Reported measurements

Ag2S (Im-3m, argentite) | measured | unit cell a = 4.91 Å
Ag3Al (cubic) | measured | unit cell a = 6.93 Å
(NO)Al11O17 (beta alumina, ideal formula; beta alumina normally has excess cation) | measured | unit cell a = 5.6 Å, c = 22.71 Å
Zn0.84In0.24Cr1.78Se4 (Fd-3m, spinel) | measured | unit cell a = 10.51 Å
SiO2 (coesite) | measured | unit cell a = 7.14 Å, b = 12.37 Å, c = 7.17 Å
Co(OH)Cl (R-3m, C19 type) | measured | unit cell a = 3.33 Å
Cu (fcc) | measured | unit cell a = 3.59 Å
Ga2Te3 (film, face-centred cubic, 298 K) | measured | unit cell a = 5.89 Å